Values from experiment

Researchers measured Nb0.90U0.10 (polycrystal, for U, 1973 to 2173 K) and found that its activation energy of diffusion is 306 kJ/mol.
When Fe (bcc, for C) is measured, the activation energy of diffusion is 80 kJ/mol.
Researchers measured Fe (Im-3m, δ (bcc), for Fe) and found that its activation energy of diffusion is 238 kJ/mol.
When Ti (β, low-temperature term of two-exponential fit, for Sc, 1200 to 1560 K) is measured, the activation energy of diffusion is 137 kJ/mol.
Researchers measured Fe0.847Si0.153 (for Fe, 1013 to 1373 K) and found that its activation energy of diffusion is 219 kJ/mol.
When Al2O3 (chemically polished or Ar ion milled, for O) is measured, the activation energy of diffusion is 665 kJ/mol.
When Fe0.97Sb0.03 (chemical diffusion, for Sb, 973 to 1223 K) is measured, the activation energy of diffusion is 228 kJ/mol.
When Au (for Ag, 1046 to 1312 K) is measured, the activation energy of diffusion is 169 kJ/mol.
Researchers measured Pb (0.12 at.% Ag, for Ag, 500 to 560 K) and found that its activation energy of diffusion is 64 kJ/mol.
When SiO2 (quartz, 3He, for He) is measured, the activation energy of diffusion is 84 kJ/mol.
When Ti0.913Fe0.087 (for Nb, 1173 to 1773 K) is measured, the activation energy of diffusion is 173 kJ/mol.
When K0.94Na0.06AlSi3O8 (orthoclase, for Sr) is measured, the activation energy of diffusion is 167 kJ/mol.